Reported measurements

formula & method & density [g/cm³] \\
\hline
Co (293 K) & experiment & 8.7 \\
As (metallic form) & experiment & 5.72 \\
K2SnAs2S6 (calculated from X-ray cell) & experiment & 3.18 \\
TaBe2 (powder) & experiment & 9.79 \\
Cu2HgGeS4 (tetragonal, low-temperature modification, calculated from X-ray cell) & experiment & 5.5339 \\
ThO2 & experiment & 10 \\
LiF (cubic) & experiment & 2.63 \\
SmB66 (cubic, theoretical density) & experiment & 2.66 \\